Experimental results

Measurements on BaTi4O9 (ceramic) yield a static permittivity of 37.

By experiment, one obtains for LiTaO3 (stoichiometric, at 1-50 kHz, along c) a static permittivity of 48.

By experiment, one obtains for NH4H2AsO4 (constant stress, in the basal plane) a static permittivity of 75.

Measurements on SiO2 (film, MFI zeolite (pure-silica), calcined, seeded-growth c-oriented microporous film, along c) yield a static permittivity of 3.1.

Measurements on LiNbO3 (film, at 1 MHz, polycrystalline, randomly oriented sputtered film on oxidised Si) yield a static permittivity of 28.

Measurements on HfO2 (film, thicker ALD film) yield a static permittivity of 16.

Measurements on Bi0.98Sr0.02Fe0.98Mn0.02O3 (film, distorted rhombohedral perovskite, at 100 kHz, annealed at 525 C) yield a static permittivity of 232.

Measurements on SiO2 (amorphous, vitreous silica, at 1 kHz, synthetic Type III, 298 K) yield a static permittivity of 3.83.